Measured properties

## MgSiO3 (orthorhombic enstatite, 300 K)
Experimental results
heat capacity: 82.1 J/(mol K)

## Se (amorphous, 298 K)
Experimental results
heat capacity: 29.3 J/(mol K)

## Mn (mean over 0-100 C, 273 to 373 K)
Experimental results
heat capacity: 25.8 J/(mol K)

## ThS (corrected to stoichiometric ThS, 298 K)
Experimental results
heat capacity: 47.72 J/(mol K)

## NaBr (273 K)
Experimental results
heat capacity: 51.7 J/(mol K)

## VB (298 K)
Experimental results
heat capacity: 36.02 J/(mol K)

## Sn (on heating, 323 K)
Experimental results
heat capacity: 27.3 J/(mol K)

## CuCl2 (crII, 298.15 K)
Experimental results
heat capacity: 71.88 J/(mol K)

## TiSi2 (298 K)
Experimental results
heat capacity: 65.49 J/(mol K)